Experimental results

Experiment gives Na0.375Bi0.375Sr0.25Ti0.995Nb0.005O3 (ceramic, perovskite) a breakdown field of 83 kV/cm.
Experiment gives CaTiO3 (ceramic, spark plasma sintered, fine-grained, approximate) a breakdown field of 910 kV/cm.
Experiments find that Na0.5Bi0.5Ti0.99Mn0.01O3 (film) has a breakdown field of 2310 kV/cm.
Experiment gives Bi0.5Na0.5TiO3 (film, perovskite, sol-gel film on LaNiO3/Si) a breakdown field of 1780 kV/cm.